Measured properties

As measured, NaBr (3s, for Br) is found to have a core-level binding energy of 257 eV.
GeO2 (2p1/2, for Ge) was studied experimentally, and its core-level binding energy equals 1252 eV.
As measured, NaBr (3p1/2, for Br) is found to have a core-level binding energy of 188.9 eV.
As measured, MnSe2 (powder, Se 3d5/2, for Se) is found to have a core-level binding energy of 54.46 eV.
Mn2Bi2Te5 (4f7/2, for Bi) was studied experimentally, and its core-level binding energy equals 157.72 eV.
Ge (3d5/2, relative to valence band top, for Ge) was studied experimentally, and its core-level binding energy equals 29.3 eV.
K3Cr(OH)6Mo6O18(H2O)7 (3d5/2, C 1s = 285.0 eV reference, for Mo) was studied experimentally, and its core-level binding energy equals 233 eV.
As measured, NbF5 (3d5/2, for Nb) is found to have a core-level binding energy of 209.6 eV.
As measured, TiO2 (I41/amd, powder, anatase, 2p3/2, for Ti) is found to have a core-level binding energy of 458.5 eV.
As measured, Ba (N5, for Ba) is found to have a core-level binding energy of 90 eV.
PdBr2 (3d5/2, for Pd) was studied experimentally, and its core-level binding energy equals 337.3 eV.
As measured, GdFeO3 (powder, orthorhombic perovskite, 2p1/2, for Fe) is found to have a core-level binding energy of 723.6 eV.
Lu(IO3)3 (4d5/2, for Lu) was studied experimentally, and its core-level binding energy equals 199.8 eV.
Tm (4p3/2, for Tm) was studied experimentally, and its core-level binding energy equals 333 eV.
CsCl (4p1/2, for Cs) was studied experimentally, and its core-level binding energy equals 169.4 eV.
CsBr (3d, for Br) was studied experimentally, and its core-level binding energy equals 68 eV.